Values from experiment

formula	density (measured) [g/cm³]
Cd0.8Zn0.2Te (300 K)	5.8
Hg2GeSe4 (low-temperature tetragonal, calculated from lattice parameters)	7.2
Al2O3 (corundum (sapphire))	4
VNH4(SO4)2(H2O)12	1.7
NaCaMn3Si5O14(OH) (marsturite, measured specific gravity, natural sample)	3.5
Na2Ca(SO4)2 (glauberite, given as specific gravity)	2.8
ZnGeP2 (I-42d, chalcopyrite, 298 K)	4
TaB (Cmcm, CrB type)	14